Experimental results

Q: What density has been measured for Fe2O3 (hematite, specific gravity of mineral)?
A: 5.25 g/cm³.